Measurements on NaCa2Mg4Al3Si6O22(OH)2 (pargasite) yield a unit cell of a = 9.91 Å, b = 17.99 Å, c = 5.26 Å.
By experiment, one obtains for FeO (Fm-3m, NaCl type (B1), 299 K) a unit cell of a = 4.29 Å.
Measurements on LaNi12B6 (298 K) yield a unit cell of c = 11.11 Å.
Measurements on Nb0.6Zr0.4 (β, arc-melted, quenched from above 1600 C) yield a unit cell of a = 3.419 Å.
Measurements on Al6C3N2 (15R) yield a unit cell of a = 3.248 Å, c = 40.03 Å.
By experiment, one obtains for Mg2MnO4 (cubic) a unit cell of a = 8.38 Å.
By experiment, one obtains for In (face-centred tetragonal, 298 K) a unit cell of a = 4.594 Å, c = 4.951 Å.
Measurements on TbN (Fm-3m, NaCl type) yield a unit cell of a = 4.934 Å.